Task: give the experimental result for H2O (Fd-3m, ice Ic, average hydrogen-bonded O...O distance, from the cell edge, for O-O, 80 K).
Answer: bond length 2.751 Å

Q: What bond length has been measured for ZnTe (for Zn-Te)?
A: 2.643 Å.

Task: give the experimental result for BiOI (P4/nmm, PbFCl type, four halogens in same layer, for Bi-I).
Answer: bond length 3.36 Å

Task: give the experimental result for PtSb2 (Pa-3, pyrite type, for Pt-Sb, 298 K).
Answer: bond length 2.669 Å